{"formula": "MnBi (approximate value, room temperature phase, for Mn, along c, 298 K)", "source": "lab-measured", "ordered moment [μB]": 4}
{"formula": "Cr (Im-3m, bcc, antiferromagnetic state, for Cr)", "source": "lab-measured", "ordered moment [μB]": 0.59}
{"formula": "MnSe2 (for Mn, along [001])", "source": "lab-measured", "ordered moment [μB]": 5}
{"formula": "Ni49Mn30Ga21 (Fm-3m, L2_1, Mn on Mn site, austenite close below Curie temperature, 2 T, for Mn)", "source": "lab-measured", "ordered moment [μB]": 1.6}
{"formula": "UPd2Al3 (hexagonal, for U)", "source": "lab-measured", "ordered moment [μB]": 0.85}
{"formula": "NpFeGa5 (P4/mmm, HoCoGa5 type, for Fe, in the basal plane)", "source": "lab-measured", "ordered moment [μB]": 0.24}
{"formula": "BaFe2As2 (antiferromagnetic state, for Fe)", "source": "lab-measured", "ordered moment [μB]": 0.9}
{"formula": "HoAlGa (P6/mmm, AlB2 type, for Ho)", "source": "lab-measured", "ordered moment [μB]": 8.2}
{"formula": "BaMnO3 (P63/mmc, hexagonal, for Mn, 1.8 K)", "source": "lab-measured", "ordered moment [μB]": 3}
{"formula": "LaMnSi2 (Cmcm, TbFeSi2 type, for Mn)", "source": "lab-measured", "ordered moment [μB]": 2.1}
{"formula": "Er0.11Ho0.89Rh4B4 (z-component, average per rare-earth atom, for Er,Ho)", "source": "lab-measured", "ordered moment [μB]": 7.8}
{"formula": "TbAgSn (P63/mmc, CaIn2 type, for Tb)", "source": "lab-measured", "ordered moment [μB]": 8.5}
{"formula": "TbCo3B2 (for Tb, 10 K)", "source": "lab-measured", "ordered moment [μB]": 4.7}
{"formula": "HoGa2 (P6/mmm, for Ho, 4.2 K)", "source": "lab-measured", "ordered moment [μB]": 9.5}
{"formula": "La0.6Sr0.4FeO2.992 (powder, not quenched, for Fe, 298 K)", "source": "lab-measured", "ordered moment [μB]": 1.3}
{"formula": "NdNiSi2 (Cmcm, CeNiSi2 type, for Nd)", "source": "lab-measured", "ordered moment [μB]": 2.4}
{"formula": "MnBi (P63/mmc, powder, NiAs type, magnetic form factor extrapolated to zero scattering vector, for Mn, 293 K)", "source": "lab-measured", "ordered moment [μB]": 3.8}
{"formula": "La2CuO4 (Cmce, orthorhombic Cmca, for Cu)", "source": "lab-measured", "ordered moment [μB]": 0.5}
{"formula": "Nd2Fe12Si2B (P42/mnm, 4f site, for Nd, 2 K)", "source": "lab-measured", "ordered moment [μB]": 3}
{"formula": "Cr2TeO6 (P42/mnm, trirutile, for Cr, in the basal plane, 4.2 K)", "source": "lab-measured", "ordered moment [μB]": 2.5}
{"formula": "La2CuO4 (approximate, for Cu)", "source": "lab-measured", "ordered moment [μB]": 0.5}
{"formula": "TbRh2Ge2 (for Tb)", "source": "lab-measured", "ordered moment [μB]": 9.4}
{"formula": "Fe4N (Pm-3m, γ' antiperovskite, face-centre site Fe II, for Fe)", "source": "lab-measured", "ordered moment [μB]": 2}
{"formula": "V2O3 (antiferromagnetic phase, for V)", "source": "lab-measured", "ordered moment [μB]": 1.2}
{"formula": "MnSO4 (Cmcm, orthorhombic, for Mn, 4.2 K)", "source": "lab-measured", "ordered moment [μB]": 4.8}
{"formula": "Cr2BeO4 (Pnma, Cr I site, for Cr, 4.2 K)", "source": "lab-measured", "ordered moment [μB]": 1.6}
{"formula": "MnI2 (P-3m1, trigonal, for Mn, 1.3 K)", "source": "lab-measured", "ordered moment [μB]": 4.6}
{"formula": "Fe3Al (Fe II site (four Fe and four Al neighbours), approximate, ordered compound, for Fe)", "source": "lab-measured", "ordered moment [μB]": 1.8}
{"formula": "IrMn3 (for Mn)", "source": "lab-measured", "ordered moment [μB]": 2.6}
{"formula": "PrCu2Si2 (for Pr)", "source": "lab-measured", "ordered moment [μB]": 2.5}
{"formula": "CeRu2Ge2 (for Ce, along c)", "source": "lab-measured", "ordered moment [μB]": 1.8}
{"formula": "CaFe2As2 (orthorhombic, approximate, for Fe)", "source": "lab-measured", "ordered moment [μB]": 0.81}